GaN (P63mc, film, wurtzite, A exciton, approximate, 9 K) was studied experimentally, and its exciton binding energy equals 25 meV.
As measured, GaAs (exciton Rydberg from n = 1-3 absorption peaks, ultrapure sample, 1.2 K) is found to have an exciton binding energy of 4.2 meV.
TlCl (Pm-3m, CsCl structure, indirect X6+ x R6- exciton, 1s, 4.2 K) was studied experimentally, and its exciton binding energy equals 23 meV.
As measured, AgBr (exciton Rydberg energy) is found to have an exciton binding energy of 16 meV.
As measured, Mg0.36Zn0.64O (film, C exciton; reported independent of Mg content up to x = 0.36, 298 K) is found to have an exciton binding energy of 50 meV.
As measured, ZnO (film, epitaxial film) is found to have an exciton binding energy of 60 meV.
InP (F-43m, zincblende) was studied experimentally, and its exciton binding energy equals 5.1 meV.
As measured, CuGaSe2 (I-42d, chalcopyrite, low temperature, from n=1 to n=2 separation) is found to have an exciton binding energy of 13 meV.
As measured, ZnO (P63mc, wurtzite, A, B and C excitons) is found to have an exciton binding energy of 60 meV.
As measured, CdSe (Mott-Wannier exciton) is found to have an exciton binding energy of 15 meV.
Mg0.29Zn0.71O (P63mc, film, wurtzite) was studied experimentally, and its exciton binding energy equals 58 meV.
As measured, WSe2 (monolayer, 1s ground state exciton) is found to have an exciton binding energy of 169 meV.
As measured, LaCuOS (film, approximate) is found to have an exciton binding energy of 50 meV.
As measured, ZnTe (F-43m, zincblende, 4 K) is found to have an exciton binding energy of 13 meV.
As measured, CdS (P63mc, wurtzite) is found to have an exciton binding energy of 28 meV.
ZnO (P63mc, film, zincite, epitaxial, valence bands not separated, 300 K) was studied experimentally, and its exciton binding energy equals 60 meV.
GaAs (F-43m, zincblende) was studied experimentally, and its exciton binding energy equals 4.6 meV.
MgO (Fm-3m, rocksalt) was studied experimentally, and its exciton binding energy equals 80 meV.
As measured, ZnO (P63mc, wurtzite) is found to have an exciton binding energy of 63 meV.
Ge (indirect exciton, ±1/2 state) was studied experimentally, and its exciton binding energy equals 3.1 meV.
GaAs (at or below 4.2 K) was studied experimentally, and its exciton binding energy equals 4.2 meV.
TlCl (Pm-3m, CsCl structure, direct X6+ x X6- exciton, 1s, longitudinal-valley state (peak 1B), 4.2 K) was studied experimentally, and its exciton binding energy equals 11 meV.
As measured, Si is found to have an exciton binding energy of 14 meV.
As measured, InP (film, 2 K) is found to have an exciton binding energy of 5 meV.